Experimental results

composition	heat capacity (measured) [J/(mol K)]
C (diamond, 273 K)	5.246
Co (298 K)	25.9